When Ag (273 K) is measured, the resistivity is 1.46 μΩ cm. When TiN (film, sputtered, 298 K) is measured, the resistivity is 43 μΩ cm. When Cd (printed as electrical conductivity, 293 K) is measured, the resistivity is 7.69 μΩ cm. Researchers measured Sn (tetragonal, along c, 273 K) and found that its resistivity is 13.13 μΩ cm. When Cu0.893Ni0.107 (fcc, nominal composition, guide value) is measured, the resistivity is 15 μΩ cm. Researchers measured Co (1373 K) and found that its resistivity is 86.7 μΩ cm. When CoSi2 (Fm-3m, film, CaF2 type, epitaxial film on Si) is measured, the resistivity is 15 μΩ cm. Researchers measured Ti (β (bcc), approximate, 1200 K) and found that its resistivity is 140 μΩ cm. When Pt (1073 K) is measured, the resistivity is 37.5 μΩ cm. When Li (bcc, 293 K) is measured, the resistivity is 9.28 μΩ cm. When Ti (residual resistivity subtracted, 200 K) is measured, the resistivity is 25.7 μΩ cm. When Lu is measured, the resistivity is 56 μΩ cm. When Au (400 K) is measured, the resistivity is 3.107 μΩ cm. Researchers measured Zn (hexagonal, in the basal plane, 273 K) and found that its resistivity is 5.45 μΩ cm. Researchers measured Cd (293 K) and found that its resistivity is 7.41 μΩ cm. Researchers measured Pt (Fm-3m, fcc, 295 K) and found that its resistivity is 10.42 μΩ cm. Researchers measured Au0.98Zn0.02 (ordered solid solution) and found that its resistivity is 3.98 μΩ cm. Researchers measured Cs (35 K) and found that its resistivity is 1.92 μΩ cm. When Pt (293 K) is measured, the resistivity is 10.54 μΩ cm. When Os (ideal, residual resistivity subtracted, 273 K) is measured, the resistivity is 8.35 μΩ cm. When Pt (cubic, 293 K) is measured, the resistivity is 10.5 μΩ cm. Researchers measured Cu (ideal (phonon) part, residual subtracted, 310 K) and found that its resistivity is 1.8 μΩ cm. When Y70Al30 (amorphous) is measured, the resistivity is 260 μΩ cm. Researchers measured Cu (film, electrodeposited) and found that its resistivity is 1.67 μΩ cm. When Cu0.878Au0.122 (70 wt% Cu, 350 K) is measured, the resistivity is 7.64 μΩ cm. Researchers measured Mg and found that its resistivity is 4.1 μΩ cm. Researchers measured Al0.992Si0.008 (polycrystal, solid solution, solution treated at 500 C and water quenched, 293 K) and found that its resistivity is 3.19 μΩ cm. Researchers measured Sr2ScCoPO3 (298 K) and found that its resistivity is 4500 μΩ cm. When Lu (P63/mmc, A3 (hP2), along b, 298 K) is measured, the resistivity is 76.6 μΩ cm. When Ag (ideal, residual resistivity subtracted, 295 K) is measured, the resistivity is 1.61 μΩ cm. When Ta5Ge3 (α, 298 K) is measured, the resistivity is 159.9 μΩ cm. Researchers measured Ba (99.5% purity, 700 K) and found that its resistivity is 130 μΩ cm.